formula	static permittivity (lab-measured)
Al2O3 (R-3c, ceramic, α (corundum), no impurity added, 373 K)	9.42
LiNbO3 (mechanically free (constant stress), along c)	30
BaTi4O9 (ceramic, at 4.0 GHz)	38
BeO (ceramic, at 1 MHz, 99.5% purity substrate, 298 K)	6.7